Experimental results

- CoAs3 (Im-3, 8e+17 carriers per cm³, skutterudite, p-type, 298 K): hole mobility (experimental) 320 cm²/(V s)